Reported measurements

Dy (for Dy) | experimental | effective paramagnetic moment 10.64 μB
CuCl2 (for Cu, 155 to 670 K) | experimental | effective paramagnetic moment 1.92 μB
Co0.1Mg0.9Al2O4 (Fd-3m, spinel, quenched from 1073 K, for Co) | experimental | effective paramagnetic moment 4.58 μB
Pr2NiB10 (Pbam, for Pr) | experimental | effective paramagnetic moment 3.51 μB
Ni2MnGa (for Mn) | experimental | effective paramagnetic moment 4.75 μB
CaFe2O4 (Pnma, for Fe) | experimental | effective paramagnetic moment 5.4 μB
CoGaAlO4 (Fd-3m, spinel, quenched from 1073 K, for Co) | experimental | effective paramagnetic moment 4.87 μB
K3CoF6 (Curie-Weiss, for Co) | experimental | effective paramagnetic moment 5.63 μB
(NH4)2IrCl6 (approximate value, for Ir, 299 K) | experimental | effective paramagnetic moment 1.84 μB
Ce2(SO4)3(H2O)8 (for Ce) | experimental | effective paramagnetic moment 2.46 μB
V3O5 (monoclinic, high-temperature, above the 430 K transition, for V) | experimental | effective paramagnetic moment 2.06 μB
KMnF3 (from Curie-Weiss region, for Mn) | experimental | effective paramagnetic moment 6.04 μB
V2F5(H2O)7 (independent of temperature, for V) | experimental | effective paramagnetic moment 3.35 μB
Dy2(SO4)3(H2O)8 (from room-temperature susceptibility, Curie law without Weiss constant, for Dy, 298 K) | experimental | effective paramagnetic moment 10.5 μB
CrSO4(H2O)6 (for Cr, 300 K) | experimental | effective paramagnetic moment 4.82 μB
Ho (apparent moment at ordinary temperatures, for Ho) | experimental | effective paramagnetic moment 10.8 μB